compound	standard entropy (experimental) [J/(mol K)]
ZrCl3 (hexagonal)	131
GeO2 (P3121, trigonal, C8 type, 298 K)	55.27
TaN (298 K)	42.677
CuBr2(H2O)4	293
Ca3Fe2Si3O12 (andradite, 298 K)	316.4
CuCl2(H2O)2 (298.15 K)	195.7
Te3Cl2 (298.15 K)	225.55
Cr (298 K)	23.8
Co (α, hexagonal, 298.15 K)	30.04
TlI (298 K)	125.5
GeO2 (298 K)	55.02
HBO2 (monoclinic)	37.66
Na2SO4(H2O)10 (assumes zero entropy at 0 K; residual entropy not included, 298.15 K)	585.55
Re (P63/mmc, hcp, 298.15 K)	36.86
KCl (298 K)	83
EuCl3 (298 K)	144.1
Na2CO3 (298 K)	138.8
WCl4 (298 K)	198.3
NaAlSi2O6 (jadeite, 298.15 K)	133.57
HgS	88.3
Tb (P63/mmc, hcp, 298 K)	73.2
MnO2 (pyrolusite, 298 K)	53.05
Ge (298 K)	31.1
CaAl2Si2O8 (298 K)	199.3
SO3 (298 K)	71
Fe (298 K)	27.09
Mg2SiO4 (wadsleyite, 298 K)	86.4
TiC (from free-energy function at 298.15 K, 298.15 K)	24.2
HgO (yellow, 298 K)	71.1
CuSO4(H2O) (298 K)	146
CuFe2S3 (cubanite, 298 K)	205
C (diamond, 298 K)	2.439